formula	static permittivity (measured)
MgO (at 10-1000 GHz, 80 K)	9.6
Sr0.2La0.8Ti0.2Al0.8O3 (at microwave frequencies)	26.7
Al2O3 (film, reactively RF sputtered)	8
HfO2 (amorphous, film, 24 nm thick ALD film, approximate)	15